Measured properties

| composition | thermal conductivity [W/(m K)], measured |
|---|---|
| Cd (along c, 400 K) | 81 |
| TiNbAlC (211 MAX phase, lattice part, 298 K) | 7.2 |
| SnSe (4e+19 carriers per cm³, total, p-type, doped with 1.5% Na, along b, 300 K) | 1.65 |
| ZnS (F-43m, zincblende, 1000 K) | 6.5 |
| SiC (ceramic, pressureless sintered, 3.10 g/cm3) | 129.79 |
| Ca9Co12O28 (ceramic, 700 K) | 1.73 |
| Se (along c, 200 K) | 6 |
| C (graphite, pyrolytic, in the basal plane, 1000 K) | 530 |
| Pd (273 K) | 71.7 |
| Ge0.86Sn0.14 (film, CVD-grown layer) | 4 |
| Kr (solid, free-standing crystal, 60 K) | 0.49 |
| SiO2 (amorphous, 773 K) | 1.8 |
| Sn (373 K) | 59.54 |
| ZrB2 (ceramic, reaction-processed, temperature not clearly stated) | 110 |
| Au (173 K) | 331 |
| TiC (2273 K) | 46.9 |
| Y2O3 (ceramic, 0.5-4% porosity, 300 K) | 12.5 |
| U (orthorhombic, 293 K) | 30 |
| BeO (ceramic, 99.5% pure, about 95% dense, 293 K) | 248 |
| Al2O3 (ceramic, 1500 K) | 5.4 |
| PbTiO3 (ceramic, 14.6% porosity, 330 K) | 3.8 |
| In (400 K) | 74.5 |
| GdVO4 (doped with 2% Yb, along c) | 8.1 |
| Ir0.5Rh0.5Sb3 (skutterudite, lattice part, 298 K) | 9 |
| Cr7C3 (zero porosity, 293 K) | 15.2 |
| Bi (bulk) | 8.3 |
| Al2O3 (sapphire, along a, 422 K) | 22.3 |
| C (Fd-3m, diamond, approximate, 298 K) | 2300 |
| TiO2 (P42/mnm, rutile, in the basal plane, 100 K) | 16.9 |
| Al2O3 (ceramic, packaging-grade alumina) | 22 |
| SrWO4 (I41/a, scheelite, along a) | 3.133 |
| Al2SiO4F2 (topaz, along a, 311 K) | 18.7 |